Experiment gives NiMnSb (half-Heusler, approximate value) a saturation moment per atom of 1.3 μB.